Experimental results

[experimental] Zn2GeO4 (hexagonal): density = 4.82 g/cm³
[experimental] LuBr3 (trigonal): density = 5.17 g/cm³